Measured properties

- GdB4: magnetic order (measured) antiferromagnetic
- UGaIr (P-62m, Fe2P type): magnetic order (measured) ferromagnetic
- LaMnO3 (film, strained on SrTiO3 (001)): magnetic order (measured) ferromagnetic
- EuFe4Sb12: magnetic order (measured) ferrimagnetic